Values from experiment

As measured, TmNi2B2C (sinusoidally modulated moments, for Tm, 1.2 K) is found to have an ordered moment of 3.74 μB.

As measured, UPd2Al3 (for U) is found to have an ordered moment of 0.8 μB.

As measured, YCo3FeB (2c site, for Fe, 300 K) is found to have an ordered moment of 1.9 μB.

Fe5Ge3 (P63/mmc, B8_2, 2a site, for Fe, 0 K) was studied experimentally, and its ordered moment equals 1.3 μB.

Dy2Co7B3 (2e site, for Dy, 2 K) was studied experimentally, and its ordered moment equals 8.7 μB.

HoMnO3 (hexagonal YMnO3 type, for Mn) was studied experimentally, and its ordered moment equals 3.5 μB.

As measured, Nd2Fe14BH4 (P42/mnm, 4f site, for Nd, 300 K) is found to have an ordered moment of 1.8 μB.

BaTbO3 (R-3m, for Tb, 11 K) was studied experimentally, and its ordered moment equals 6.7 μB.

Pr2CuO4 (tetragonal, well below Neel temperature, for Cu) was studied experimentally, and its ordered moment equals 0.4 μB.

YBa2Cu3O6.15 (for Cu) was studied experimentally, and its ordered moment equals 0.64 μB.

FeGe (C2/m, monoclinic (CoGe type), 4i site, for Fe, 20 K) was studied experimentally, and its ordered moment equals 1.85 μB.

ErFeO3 (powder, orthorhombic perovskite, for Fe) was studied experimentally, and its ordered moment equals 4.62 μB.